Reported measurements

MnAl (tetragonal) by measurement -> saturation magnetisation 0.65 T